When NaCl (Fm-3m, rock salt, adiabatic, 298 K) is measured, the bulk modulus is 25.23 GPa.

Researchers measured Mg2SiO4 (Pnma, olivine, adiabatic, Hill average from single-crystal constants, 298 K) and found that its bulk modulus is 129.05 GPa.

Researchers measured GaAs and found that its bulk modulus is 75.5 GPa.

Researchers measured BN (cubic) and found that its bulk modulus is 369 GPa.

When NaBr is measured, the bulk modulus is 20.5 GPa.

When Al2O3 (adiabatic, 298 K) is measured, the bulk modulus is 255.07 GPa.

When Fe (298 K) is measured, the bulk modulus is 166.93 GPa.

Researchers measured MgSiO3 (Pnma, perovskite type) and found that its bulk modulus is 260 GPa.